| composition | linear thermal expansion coefficient [10⁻⁶/K], measured |
|---|---|
| CaCO3 (in the basal plane, 638 K) | -3.8 |
| Al2O3 (ceramic, nominal 99.5% Al2O3, specific gravity 3.89, 298 to 473 K) | 7.1 |
| Cu0.944Sn0.056 (well-annealed, 10 wt% Sn, provisional values, 293 K) | 17 |
| LiCl (100 to 600 K) | 44.9 |
| HfScMo2VO12 (Pbcn, orthorhombic, intrinsic, 140 to 1469 K) | -1.27 |
| SiO2 (amorphous, 293 to 623 K) | 0.59 |
| Pu2C3 (cubic) | 14.8 |
| SrTiO3 (Pm-3m, cubic perovskite, 293 K) | 10.3 |
| Tb (P63/mmc, polycrystal, α, hcp) | 8.5 |
| Al2TiO5 (pseudobrookite, Cmcm setting, along c, 293 to 793 K) | 20.1 |
| BaZr0.6Ce0.2Y0.2O3 (perovskite, oxygen-deficient (O3-delta), in air, 873 to 1173 K) | 9.1 |
| W (bcc, 273 to 773 K) | 4.6 |
| La0.8Sr0.2MnO3 (oxygen-excess (3+δ), low-temperature range without chemical expansion, 298 to 673 K) | 14.2 |
| SrSmCo1.2Mn0.8O6 (double perovskite, oxygen-deficient (O6-delta), wide-range average, may include chemical expansion, 298 to 1123 K) | 17.5 |
| Po (179 to 300 K) | 23 |
| Si3N4 (ceramic, hot pressed, typical grade, 300 to 600 K) | 3.2 |